formula, source, band gap [eV]
WO3 (n-type), lab-measured, 2.6
"CdTe (F-43m, zincblende, direct)", lab-measured, 1.47